Reported measurements

| formula | elastic constant C12 [GPa], experimental |
|---|---|
| SiO2 (quartz, adiabatic, 298 K) | 7.6 |
| PbTe (cubic, 303.2 K) | 7.64 |
| CsAl(SeO4)2(H2O)12 (alum) | 11.78 |
| Al2O3 (1300 K) | 160 |
| CdS (P63mc, greenockite, 298 K) | 54 |
| TiN (film) | 165 |
| AlSb (F-43m, ZnS type, adiabatic) | 44.2 |
| H2 (solid, 4.2 K) | 0.18 |
| Cu (cubic, 298 K) | 121.4 |
| Na (300 K) | 6.1 |
| Cu2O | 100.3 |
| CdSe (hexagonal, 298 K) | 45.16 |
| SiO2 (quartz) | 6.99 |
| LiCl (Fm-3m, NaCl type, 299 K) | 22.23 |
| Lu (P63/mmc, hcp, 300 K) | 32 |
| Mg1.7Fe0.22H0.16SiO4 (ringwoodite (γ, spinel), hydrous, about 1 wt.% H2O, 298 K) | 115 |